It takes 0.14 eV to lift an electron across the bandgap of TaS3. The conduction band of BaTa2O6 lies 4.1 eV above its valence band.